Experimental results

| compound | unit cell, measured |
|---|---|
| AlPt (cubic) | a = 4.85 Å |
| CrMn2O4 (I41/amd) | c = 8.752 Å |
| Ti0.48Ni0.52 (Pm-3m, B2, approximate value, 52 at.% Ni) | a = 3 Å |
| FeNi3 (Pm-3m, AuCu3 I type (L1_2)) | a = 3.545 Å |